Measured properties

Experiment gives Au (along [100], 293 K) a longitudinal speed of sound of 3.1 km/s. Experiment gives SiC a longitudinal speed of sound of 11.73 km/s. Experiment gives PbMoO4 (along [001]) a longitudinal speed of sound of 3.636 km/s. Experiments find that CsC8 (stage 1, along c, 298 K) has a longitudinal speed of sound of 4.36 km/s. Experiments find that C (cubic) has a longitudinal speed of sound of 18.2 km/s. Experiments find that MgAl2O4 (Fd-3m, spinel, natural ordered spinel, isotropic average from single-crystal elastic constants, 488 K) has a longitudinal speed of sound of 9.848 km/s. Experiment gives Mg0.8Fe0.2SiO3 (bronzite (orthopyroxene), along [001]) a longitudinal speed of sound of 7.92 km/s. Experiments find that Th (quasi-isotropic, 298 K) has a longitudinal speed of sound of 2.828 km/s. Experiment gives Dy a longitudinal speed of sound of 3.07 km/s. Experiments find that InSb (along [100], 298 K) has a longitudinal speed of sound of 3.42 km/s. Experiments find that Be3Al2Si6O18 (beryl, along [100]) has a longitudinal speed of sound of 10.61 km/s. Experiments find that MnF2 (P42/mnm, rutile, isotropic Hill average from single-crystal elastic constants, 298 K) has a longitudinal speed of sound of 5.738 km/s.